Experimental results

Mg5.5Al2.48Fe3.96(Si5.33Al2.66)O20(OH)16 (powder, chlorite (ripidolite), Fe2+ main doublet, 86.8% area, for Fe, 298 K) by measurement -> quadrupole splitting 2.6 mm/s
FeSi (component of multiphase Ni0.75Fe0.25Si2 sample, for Fe, 298 K) by measurement -> quadrupole splitting 0.43 mm/s
K0.9Na0.1Mg1.4Fe0.9Al4.4Si10.3O30 (osumilite, octahedral Fe2+, for Fe, 298 K) by measurement -> quadrupole splitting 2.35 mm/s
Li4.25Ti4.75Fe0.25O12 (powder, spinel, Fe(III) tetrahedral site, for Fe, 298 K) by measurement -> quadrupole splitting 0.29 mm/s
Fe9O3(Si6O17)(OH)5 (P21/c, deerite, Fe3+, outer doublet; natural sample, minor Mg, Al, for Fe, 77 K) by measurement -> quadrupole splitting 1.05 mm/s
BaZnFe6O11 (R-3m, Y-type hexagonal ferrite, all observed sextets, magnetically ordered state, almost temperature independent, for Fe) by measurement -> quadrupole splitting 0.09 mm/s
Te3Cl2 (polycrystal, trigonal bipyramidal Te site, for Te, 4.2 K) by measurement -> quadrupole splitting 11 mm/s
Ca0.4Fe1.6Si2O6 (pyroxene, Fe2+ at M1, 1Fe2Ca neighbours, synthetic, for Fe, 298 K) by measurement -> quadrupole splitting 2.119 mm/s